Values from experiment

composition	activation energy of diffusion (experimental) [eV]
SiC (from vapor phase, for B)	5.1
InP (F-43m, zincblende, for In)	3.9
Tl2Se (polycrystal, in vacuum, for Se, 423 to 573 K)	0.58
Si (migration enthalpy, for Fe)	0.66
NaAl11O17 (β-alumina, self-diffusion of the mobile ion, for Na)	0.17
Zn (P63/mmc, hcp, self-diffusion, for Zn, in the basal plane)	1
Si (for B)	3.7
CdTe (for Te, 973 to 1173 K)	1.4
CdTe (Bridgman grown, independent of Cd vapour pressure, for Co)	0.75
KAlSi3O8 (orthoclase, for Rb, 773 to 1073 K)	3.2
Fe (γ, for S, 1208 to 1298 K)	2.2
Si (for Ga)	3.9
Cu (for Cu)	2
CaMgSi2O6 (diopside, QFM oxygen buffer, for Nd, in the basal plane)	5.1
Cu (for Cu)	2.1
Ta2C (for C, 2373 to 2923 K)	5
Pd (fcc, dilute limit, higher of two temperature ranges, for H)	0.23
Ge (for Ge)	2.9
Pd (α, tritium, for T, 290 to 323 K)	0.28
Si (nominally undoped, intrinsic at measurement temperatures, for H)	0.48
CdTe (effective diffusion coefficient, for Ge)	2
Si (low dopant concentration, below 1e18 cm-3, for Bi)	3.9
Cu (for O)	0.7
PbTe (for Sn, 773 to 1073 K)	1.6